Laboratory data

Measurements on Bi2Sr2CaCu2O8 (orthorhombic, unspecified oxygen excess delta) yield a superconducting temperature of 83 K. By experiment, one obtains for PtTl2 (I4/mcm, C16) a superconducting temperature of 1.6 K. By experiment, one obtains for YBa2Cu3O7 (film, zero resistance; oxygen content 7-x, x not stated; Cu-rich film on MgO) a superconducting temperature of 80 K. By experiment, one obtains for Nb0.766Al0.234 (Pm-3n, A15, annealed, 50% of transition) a superconducting temperature of 18 K.